compound & method & longitudinal speed of sound [m/s] \\
\hline
Cu (mode not stated in source) & experiment & 4620 \\
Cu (rolled, 298 K) & experiment & 5010 \\
Ca3TaGa3Si2O14 (langasite type, quasi-longitudinal, along Y axis [10-10]) & experiment & 5468 \\
Fe0.95O (wustite, isotropic average from single-crystal constants) & experiment & 6138 \\